formula	electron mass (measured) [m_e]
Ge (diamond, longitudinal)	1.57
Sn (α)	0.02
InN0.002As0.998 (film, 1.9e+18 carriers per cm³, 298 K)	0.063
PbTe	0.38
In2Te3 (300 K)	0.7
B (R-3m, β-rhombohedral)	4.5
InP (band-edge mass)	0.07927
CuCl (weighted average over directions)	0.43
ZnTe (F-43m, zincblende)	0.122
InSb (n-type, in 3.4 T magnetic field)	0.016
Ge (L valley minimum, transverse)	0.082
Bi0.89Sb0.11 (2e+15 carriers per cm³, cyclotron mass at Fermi level, L-point ellipsoid axis, along C2)	0.032
GaSb (averaged effective mass)	0.042
PbTe (lightly doped, 300 K)	0.22
Ga0.5In0.5Sb (polycrystal, 5.7e+18 carriers per cm³, n-type, 300 K)	0.058
PbS (Fm-3m, cubic, transverse)	0.08